Measured properties

composition, source, ordered moment [μB]
"FePd3 (ordered, for Pd)", experimental, 0.42
"FeNi3 (ordered alloy, approximate value, for Fe)", experimental, 3
"TlMnCl3 (for Mn, 4.2 K)", experimental, 4.7
"Ni3Fe (ordered alloy, for Ni)", experimental, 0.6